The band gap of CuLaPbS3 is about 1.5 eV. Pb3P2S8 is a semiconductor. Its band gap is approximately 2.4 eV.